{"formula": "Al4Pu", "source": "lab-measured", "formation enthalpy [kJ/mol]": -181}
{"formula": "CaSO4(H2O)2 (C2/c, gypsum, 298 K)", "source": "lab-measured", "formation enthalpy [kJ/mol]": -2020}